## C (Fd-3m, diamond, at about 100 MHz)
Measured results
static permittivity: 5.5